Values from experiment

## Al (Fm-3m, fcc, calorimetric)
Measured results
Debye temperature: 390 K

## Nb3Ge (amorphous, approximate value)
Measured results
Debye temperature: 220 K

## Sc
Measured results
Debye temperature: 360 K

## Ba8Au5.10Si40.90 (type-I clathrate, calorimetric)
Measured results
Debye temperature: 404 K